Task: give the experimental result for Sm (hhc stacking, to hP4).
Answer: transition pressure 6 GPa

Task: give the experimental result for Si (I41/amd, β-Sn type (Si-II), to Imma structure (Si-XI), 298 K).
Answer: transition pressure 13.2 GPa

Task: give the experimental result for Zr(WO4)2 (amorphous, to a second amorphous phase).
Answer: transition pressure 19 GPa

Q: What transition pressure has been measured for AgGaS2 (I-42d, to unspecified high-pressure phase, 300 K)?
A: 4.2 GPa.